Measured properties

By experiment, one obtains for Pt0.798Ir0.202 a melting point of 1815 °C. By experiment, one obtains for Ge a melting point of 942 °C. By experiment, one obtains for Sm (γ) a melting point of 1072 °C. By experiment, one obtains for P4S7 (monoclinic) a melting point of 310 °C. By experiment, one obtains for SiO2 a melting point of 1740 °C. By experiment, one obtains for ZrC (face centered cubic) a melting point of 3530 °C. By experiment, one obtains for Gd2O3 (C2/m, monoclinic) a melting point of 2350 °C. Measurements on SbBr3 yield a melting point of 94.6 °C. Measurements on KOH(H2O) yield a melting point of 145 °C. Measurements on LiZn0.5Ge1.5O4 (spinel) yield a melting point of 995 °C. By experiment, one obtains for Pb5S2I6 (incongruent, peritectic decomposition) a melting point of 418 °C. By experiment, one obtains for Al2O3 (ceramic, hot-pressed) a melting point of 2050 °C. By experiment, one obtains for LaAlO3 (rhombohedral perovskite) a melting point of 2040 °C. By experiment, one obtains for S (prismatic) a melting point of 120 °C. By experiment, one obtains for ScF3 (cubic) a melting point of 1552 °C. By experiment, one obtains for NaNbCl6 a melting point of 444 °C.